Experimental results

compound	Curie temperature (measured) [°C]
Sr2CrMoO6 (perovskite)	200
Gd (approximate value)	16